TiO2 by measurement -> density 4.24 g/cm³